Measured properties

[measured] As2Se3 (amorphous): density = 4.6 g/cm³
[measured] PbCuAl2(SO4)2(OH)6 (R-3m, osarizawaite, calculated from X-ray cell): density = 4.2 g/cm³
[measured] HgI2 (α, tetragonal, 298 K): density = 6.36 g/cm³
[measured] W18O49 (γ, theoretical (X-ray) density): density = 7.78 g/cm³
[measured] ZrSiO4 (I41/amd, zircon, nonmetamict): density = 4.66 g/cm³
[measured] Ir(NH3)6Cl3 (orthorhombic, 288.65 K): density = 2.434 g/cm³
[measured] Ca2SiO4 (β, 298 K): density = 3.27 g/cm³
[measured] VSi2: density = 4.71 g/cm³
[measured] PdAs2 (Pa-3): density = 7.9 g/cm³
[measured] Hg2Ba2YCu2O7.55 (X-ray density from lattice constants): density = 7.804 g/cm³
[measured] Ca3Al2O6 (cubic, 298 K): density = 3.038 g/cm³
[measured] LiMn0.4Ni0.4Co0.2O2: density = 4.7 g/cm³